Measurements on SiC (film, 3.9e+19 carriers per cm³, p-type, undoped polycrystalline plasma CVD film, deposited at 1040 C, C/Si 1.00, Hall) yield a hole mobility of 0.6 cm²/(V s).

Measurements on GaP (F-43m, zincblende, lattice mobility, 300 K) yield a hole mobility of 100 cm²/(V s).

Measurements on Si (drift, 300 K) yield a hole mobility of 500 cm²/(V s).

Measurements on GaAs (300 K) yield a hole mobility of 420 cm²/(V s).

By experiment, one obtains for Si (approximate, prefactor of T^-3/2 law at 300 K, drift, 300 K) a hole mobility of 500 cm²/(V s).

Measurements on CoP3 (Im-3, 3.3e+19 carriers per cm³, skutterudite, p-type, 298 K) yield a hole mobility of 748 cm²/(V s).

By experiment, one obtains for BiCuSe0.98Te0.02O (polycrystal, 5.8e+18 carriers per cm³, Hall, 298 K) a hole mobility of 3.98 cm²/(V s).

Measurements on SiC (P63mc, 1.3e+19 carriers per cm³, 6H, p-type, Al-doped, Hall) yield a hole mobility of 43 cm²/(V s).